Measured properties

compound	magnetic order (lab-measured)
Lu2Fe16.5Ru0.5	antiferromagnetic
DyVO3 (orthorhombic perovskite)	antiferromagnetic
EuZn2As2 (P-3m1, polycrystal, CaAl2Si2 type)	antiferromagnetic
VBr3 (R-3)	antiferromagnetic